Laboratory data

Experiments find that LiCl (Fm-3m, rock salt) has a unit cell of a = 5.143 Å.
Experiments find that Ti2CoH3 (cubic) has a unit cell of a = 11.802 Å.
Experiment gives Tm3Ni7B2 (P63/mmc, 298 K) a unit cell of c = 14.31 Å.
Experiment gives Mn2Sn (P63/mmc, Ni2In type) a unit cell of a = 4.379 Å, c = 5.486 Å.
Experiment gives Zr3Si2 (P4/mbm, U3Si2 type) a unit cell of a = 7.082 Å, c = 3.714 Å.
Experiment gives BiFeO3 (R3c, rhombohedral R3c perovskite, hexagonal axes, 298 K) a unit cell of a = 5.58 Å, c = 13.9 Å.
Experiment gives CuRh2S4 (Fd-3m, spinel) a unit cell of a = 9.79 Å.
Experiment gives Nd (α, hexagonal, 298 K) a unit cell of a = 3.658 Å, c = 11.799 Å.
Experiment gives Ba(Fe0.33Nb0.67)O3 (perovskite) a unit cell of a = 4.085 Å.
Experiments find that CdCO3 (R-3c, otavite) has a unit cell of a = 4.912 Å, c = 16.199 Å.
Experiment gives Ba0.6Sr0.4TiO3 (cubic perovskite, bulk value) a unit cell of a = 3.966 Å.
Experiments find that Sr2NF (rocksalt-based) has a unit cell of a = 5.38 Å.
Experiments find that La0.91Ba1.82Cu3O7 (La-123 structure) has a unit cell of a = 3.917 Å, c = 11.752 Å.
Experiments find that RbPO3 (powder, H, Bbmm setting) has a unit cell of a = 13.07 Å, b = 4.67 Å, c = 6.064 Å.
Experiment gives NaTl2Co(NO2)6 (J2_1 or related type) a unit cell of a = 10.27 Å.
Experiment gives Ge5As2Te8 (trigonal) a unit cell of a = 4.114 Å.
Experiments find that LiTiS2 (P-3m1, filled CdI2 type) has a unit cell of a = 3.435 Å, c = 6.18 Å.
Experiment gives ThB6 (Pm-3m, CaB6 type) a unit cell of a = 4.11 Å.
Experiments find that MgS (rock-salt) has a unit cell of a = 5.2 Å.
Experiment gives Hg2GeSe4 (low-temperature tetragonal, 298 K) a unit cell of a = 5.679 Å, c = 11.258 Å.
Experiments find that U2N2Bi (I4/mmm, (Na,Bi)2O2Cl type) has a unit cell of a = 3.929 Å, c = 12.548 Å.
Experiment gives Cu10ZnGe2Fe4S16 (renierite, tetragonal) a unit cell of a = 10.622 Å, c = 10.551 Å.
Experiments find that Ba3Zn0.7Co0.3NbTaO9 (ceramic, perovskite) has a unit cell of a = 5.782 Å, c = 7.087 Å.
Experiments find that Ag3Pb10Sb8As11S40 (barikaite) has a unit cell of c = 24.828 Å.
Experiment gives RbN3 a unit cell of a = 6.36 Å.
Experiments find that Tm2Ni15B9 (298 K) has a unit cell of a = 15.856 Å, b = 11.565 Å, c = 11.179 Å.
Experiments find that Nb2SC0.4 (211 MAX phase) has a unit cell of a = 3.27 Å, c = 11.4 Å.
Experiments find that CaSiO3 (β, wollastonite-1A) has a unit cell of a = 7.894 Å, b = 7.371 Å, c = 7.037 Å.
Experiments find that Na2CO3(H2O)10 (natron) has a unit cell of a = 12.83 Å, b = 9.026 Å, c = 13.44 Å.
Experiment gives Dy6CoSi2S14 (hexagonal) a unit cell of a = 9.787 Å, c = 5.657 Å.
Experiments find that Al3.92Cr0.50Si1.58O9.79 (mullite, 11.5 wt% Cr2O3) has a unit cell of a = 7.57 Å, b = 7.712 Å, c = 2.902 Å.
Experiments find that SnBi4Te7 (hexagonal, tetradymite-like layered) has a unit cell of a = 4.393 Å, c = 23.982 Å.